Researchers measured KH2PO4 (at 546 nm, component printed as r3, 293 K) and found that its Pockels coefficient is -11.6 pm/V. Researchers measured ZnTe (r41 = r52 = r63) and found that its Pockels coefficient is 3.9 pm/V. When Ba2NaNb5O15 (at 633 nm, orthorhombic, r13, high frequency (clamped)) is measured, the Pockels coefficient is 7 pm/V. Researchers measured NH4H2PO4 (r63, clamped, 546-633 nm) and found that its Pockels coefficient is 5.5 pm/V. When KH2PO4 (longitudinal field along z) is measured, the Pockels coefficient is 10.6 pm/V. When CsTiOAsO4 (at 632.8 nm, r13, unclamped, 298 K) is measured, the Pockels coefficient is 14.2 pm/V. Researchers measured LiNbO3 (r33, unclamped (low frequency), 298 K) and found that its Pockels coefficient is 32 pm/V. Researchers measured BaTiO3 (tetragonal, r42, unclamped, 546-633 nm) and found that its Pockels coefficient is 1640 pm/V. Researchers measured LiTaO3 (at 633 nm, r13, unclamped) and found that its Pockels coefficient is 8 pm/V. When KH2PO4 (r63, clamped) is measured, the Pockels coefficient is 8.5 pm/V. When LiTaO3 (at 632 nm, r13) is measured, the Pockels coefficient is 5.7 pm/V. Researchers measured KNbO3 (at 632.8 nm, r51, clamped, 298 K) and found that its Pockels coefficient is 27.8 pm/V. When LiNbO3 (at 633 nm, r33, unclamped, recommended value) is measured, the Pockels coefficient is 31.8 pm/V. When LiNbO3 (ferroelectric, 3m, r22, unclamped) is measured, the Pockels coefficient is 7 pm/V. Researchers measured KNbO3 (at 633 nm, r42) and found that its Pockels coefficient is 380 pm/V. When CdTe (r41, unclamped, 298 K) is measured, the Pockels coefficient is 6.8 pm/V. When GaAs (r41, at 900-1080 nm) is measured, the Pockels coefficient is 1.2 pm/V. Researchers measured LiTaO3 (at 633 nm, r22, unclamped) and found that its Pockels coefficient is -0.2 pm/V. Researchers measured LiTaO3 (at 633 nm, r33) and found that its Pockels coefficient is 30.5 pm/V. Researchers measured Bi12GeO20 (at 660 nm, r41, unclamped) and found that its Pockels coefficient is 3.22 pm/V. Researchers measured Pb0.95La0.025Li0.025Zr0.53Ti0.47O3 (ceramic, perovskite, effective r_c) and found that its Pockels coefficient is 240 pm/V. Researchers measured KNbO3 (at 633 nm, orthorhombic mm2, r13, unclamped) and found that its Pockels coefficient is 28 pm/V. When LiTaO3 (point group 3m, r13, clamped) is measured, the Pockels coefficient is 7.9 pm/V. Researchers measured KH2PO4 (at 656 nm, -42m, r41, unclamped) and found that its Pockels coefficient is 8.6 pm/V.